Reported measurements

NiO (film, 20 monolayer (100) film on MgO(100), below bulk) by measurement -> Néel temperature 470 K
LaFe12B6 by measurement -> Néel temperature 36 K
Er (hcp (α)) by measurement -> Néel temperature 80 K
MnO (Fm-3m, rock-salt) by measurement -> Néel temperature 117 K
Fe3(PO4)2(H2O)8 (C2/m, vivianite) by measurement -> Néel temperature 8.8 K
Ho (paramagnetic to helical) by measurement -> Néel temperature 130 K
Th0.64Er0.36 by measurement -> Néel temperature 3.5 K
La1.98Ba0.02CuO4 (K2NiF4 type, approximate value) by measurement -> Néel temperature 130 K
NdFeO3 (Fe sublattice ordering) by measurement -> Néel temperature 697 K
Cr2O3 by measurement -> Néel temperature 307.3 K
Li0.05Mn0.95Se by measurement -> Néel temperature 83 K
TbSb by measurement -> Néel temperature 15.2 K